Measured properties

W (enthalpy of atomisation at 298 K, not 0 K, 298 K) by measurement -> cohesive energy 851 kJ/mol
Pb (atomisation enthalpy at 298 K, 298 K) by measurement -> cohesive energy 195 kJ/mol